Laboratory data

Researchers measured Cu (fcc, for Au) and found that its diffusion prefactor D0 is 0.69 cm²/s.
When Ni (for Ni) is measured, the diffusion prefactor D0 is 1.5 cm²/s.
Researchers measured Ge (for Li, 1023 to 1173 K) and found that its diffusion prefactor D0 is 0.0013 cm²/s.
When GaSb (for Sn, 773 to 923 K) is measured, the diffusion prefactor D0 is 1.3e-05 cm²/s.
When Fe (Im-3m, α (bcc), for W) is measured, the diffusion prefactor D0 is 69 cm²/s.
Researchers measured Zr (Im-3m, β, for C, 1173 to 1533 K) and found that its diffusion prefactor D0 is 0.0048 cm²/s.
Researchers measured Fe (γ, for C) and found that its diffusion prefactor D0 is 0.07 cm²/s.
Researchers measured Ti (β, solid solution range, for N) and found that its diffusion prefactor D0 is 0.035 cm²/s.